Measured properties

Experiment gives Re (P63/mmc, hcp, 298 K) an elastic constant C12 of 270 GPa.
Experiment gives H2O (hexagonal ice, 257 K) an elastic constant C12 of 7.1 GPa.
Experiment gives MnO (298 K) an elastic constant C12 of 120 GPa.
Experiment gives MgAl2O4 (Fd-3m, spinel, adiabatic, synthetic crystal, 298 K) an elastic constant C12 of 159.79 GPa.
Experiments find that Tl (P63/mmc, α-Tl, hcp) has an elastic constant C12 of 36.6 GPa.
Experiments find that Cu (adiabatic, 298 K) has an elastic constant C12 of 121 GPa.
Experiments find that V (cubic, 293 K) has an elastic constant C12 of 119 GPa.
Experiments find that Mg2SiO4 (wadsleyite (β), 298 K) has an elastic constant C12 of 75 GPa.
Experiments find that ZnAl2O4 (Fd-3m, spinel, 298 K) has an elastic constant C12 of 163 GPa.
Experiment gives U (alpha, 293 K) an elastic constant C12 of 46.22 GPa.
Experiments find that V (Im-3m, bcc, adiabatic, 300 K) has an elastic constant C12 of 119 GPa.
Experiments find that PbS (Fm-3m, galena, 298 K) has an elastic constant C12 of 29.8 GPa.
Experiment gives SrF2 an elastic constant C12 of 43 GPa.
Experiment gives Mg (298 K) an elastic constant C12 of 26.2 GPa.
Experiment gives Ag3AsS3 (R3c, proustite) an elastic constant C12 of 30.4 GPa.
Experiment gives Ti (P63/mmc, α (hcp), 298 K) an elastic constant C12 of 90 GPa.
Experiments find that Hf (298 K) has an elastic constant C12 of 77.2 GPa.
Experiments find that MgO (Fm-3m, periclase, adiabatic, 298 K) has an elastic constant C12 of 93 GPa.
Experiments find that ZnS (cubic, 293 K) has an elastic constant C12 of 64.75 GPa.
Experiments find that Fe (Im-3m, bcc, 298 K) has an elastic constant C12 of 132 GPa.
Experiments find that Mg (hexagonal, 293 K) has an elastic constant C12 of 26.2 GPa.
Experiment gives KI (fcc, isothermal, converted from adiabatic, 300 K) an elastic constant C12 of 3.45 GPa.
Experiment gives Al an elastic constant C12 of 61.3 GPa.
Experiment gives Mo (Im-3m, bcc, 298 K) an elastic constant C12 of 172.4 GPa.
Experiments find that Th (298 K) has an elastic constant C12 of 50.9 GPa.
Experiments find that NaCl (Fm-3m, rock salt) has an elastic constant C12 of 12.9 GPa.
Experiment gives SmAlO3 (orthorhombic perovskite, orthorhombic axes, Pbnm setting) an elastic constant C12 of 115 GPa.
Experiment gives Ta (cubic, 298 K) an elastic constant C12 of 161 GPa.
Experiments find that SiO2 (coesite, 298 K) has an elastic constant C12 of 82 GPa.
Experiments find that CdTe (293 K) has an elastic constant C12 of 36.5 GPa.
Experiment gives NaF (Fm-3m, rock salt) an elastic constant C12 of 25.6 GPa.
Experiment gives Pb (fcc, adiabatic, 293 K) an elastic constant C12 of 40.9 GPa.